Experiments find that Mg3Al2Si3O12 (Ia-3d, pyrope, Voigt-Reuss-Hill average, 298 K) has a shear modulus of 89.6 GPa.
Experiments find that MnO (Fm-3m, manganosite, Hill average from single-crystal moduli, 298 K) has a shear modulus of 68.3 GPa.
Experiment gives Pt a shear modulus of 61 GPa.
Experiment gives SiC (alpha, 293 K) a shear modulus of 192 GPa.
Experiments find that Dy (P63/mmc, hcp) has a shear modulus of 25.5 GPa.
Experiments find that KAl3Si3O10(OH)2 (muscovite, Voigt-Reuss-Hill average, 298 K) has a shear modulus of 35.3 GPa.
Experiments find that Fe (Im-3m, α, isotropic average, 298 K) has a shear modulus of 81.5 GPa.
Experiments find that Pr has a shear modulus of 14.8 GPa.
Experiment gives ZrBe13 (Fm-3c, D2_3) a shear modulus of 131 GPa.
Experiments find that ThO2 (Fm-3m, thorianite, fluorite type) has a shear modulus of 94.2 GPa.
Experiment gives Fe2SiO4 (Pnma, fayalite, Hashin-Shtrikman average of single-crystal moduli, 300 K) a shear modulus of 50.8 GPa.
Experiments find that MgAl2O4 has a shear modulus of 108 GPa.
Experiment gives Co (298 K) a shear modulus of 80 GPa.
Experiments find that ZrSiO4 (isotropic average) has a shear modulus of 109 GPa.
Experiments find that ZrO2 (P21/c, baddeleyite) has a shear modulus of 97 GPa.
Experiments find that Te (polycrystal, 298 K) has a shear modulus of 16.7 GPa.
Experiments find that Co2SiO4 (isotropic average, 300 K) has a shear modulus of 62 GPa.
Experiments find that Ni (polycrystal, nanocrystalline electrodeposit, grain size 167 nm) has a shear modulus of 79.38 GPa.
Experiment gives ZnS (sphalerite, Voigt-Reuss-Hill average, 298 K) a shear modulus of 31.5 GPa.
Experiments find that Tc (P63/mmc, polycrystal, hcp, 298 K) has a shear modulus of 123 GPa.
Experiment gives LiIO3 (hexagonal, Hill average of measured adiabatic single-crystal elastic constants, 298 K) a shear modulus of 22.53 GPa.
Experiment gives Ti (average of experimental values, 298 K) a shear modulus of 41.22 GPa.
Experiments find that Rh (Fm-3m, fcc, annealed, 298 K) has a shear modulus of 150 GPa.
Experiments find that MgAl7O11.5 (Fd-3m, spinel, 298 K) has a shear modulus of 116.4 GPa.
Experiment gives Cu (along [100]) a shear modulus of 75.511 GPa.
Experiment gives Zr (α (hexagonal)) a shear modulus of 35 GPa.
Experiments find that Al2O3 (corundum) has a shear modulus of 166 GPa.
Experiments find that Cd (293 K) has a shear modulus of 24.5 GPa.
Experiment gives KCl (sylvite, Voigt-Reuss-Hill average, 298 K) a shear modulus of 9.4 GPa.
Experiments find that Cd (cast) has a shear modulus of 24.132 GPa.
Experiment gives B4C (ceramic, hot pressed) a shear modulus of 188 GPa.
Experiments find that SiO2 (quartz) has a shear modulus of 45 GPa.